compound, source, unit cell
"LaAs (Fm-3m, NaCl type)", measured, a = 6.151 Å
"CdTe (F-43m, zincblende, 298 K)", measured, a = 6.482 Å
"Cu2CoGeS4 (I-42m, stannite, 300 K)", measured, "a = 5.3 Å, c = 10.48 Å"
NiSe2 (kullerudite), measured, "a = 4.89 Å, b = 5.96 Å, c = 3.67 Å"
PbLu0.5Nb0.5O3 (monoclinic perovskite), measured, a = 4.152 Å
Cu3P (hP24), measured, "a = 6.954 Å, c = 7.149 Å"
"ZrV0.5Cr1.5 (Fd-3m, C15)", measured, a = 7.257 Å
"CeSF (P4/nmm, powder, PbFCl type)", measured, a = 3.99 Å
"Ce0.9Gd0.09Y0.01O1.95 (Fm-3m, fluorite)", measured, a = 5.416 Å
"Zr0.897Y0.206O2.103 (cubic, before vacuum annealing)", measured, a = 5.143 Å
RbPO3 (room-temperature form), measured, "a = 12.123 Å, b = 4.228 Å, c = 6.479 Å"
Sc2O3, measured, a = 9.81 Å
YbTiO3 (orthorhombic), measured, "a = 5.293 Å, b = 5.633 Å, c = 7.598 Å"
EuPd2Ge (YPd2Si type), measured, "a = 7.582 Å, b = 6.981 Å, c = 5.834 Å"
"MoS2 (R3m, 3R)", measured, "a = 3.17 Å, c = 18.38 Å"
"KCoF3 (cubic, 195 K)", measured, a = 4.064 Å
"NaIn (Fd-3m, B32 (NaTl type))", measured, a = 7.297 Å
"Ba(Fe0.5U0.5)O3 (Fm-3m, (NH4)3FeF6 type)", measured, a = 8.312 Å
"TiH2 (ε, face-centred tetragonal, face-centred tetragonal cell, cathodically formed hydride layer)", measured, a = 4.44 Å
SnTe (cubic), measured, a = 6.3 Å
"Cu2MnIn (Fm-3m, L2_1 (Heusler))", measured, a = 6.186 Å
"CaS (Fm-3m, rocksalt, 298 K)", measured, a = 5.67 Å
Rb2GaF5 (Rb2CrF5 type), measured, "b = 5.77 Å, c = 11.96 Å"
"FeZn10 (P63mc, powder, delta)", measured, "a = 12.79 Å, c = 57.23 Å"